Laboratory data

formula, source, optical gap [eV]
"Ba2BiInSe5 (Cmc21, powder, diffuse reflectance, 298 K)", measured, 1.4
"VO2 (monoclinic, low-temperature semiconducting phase)", measured, 0.7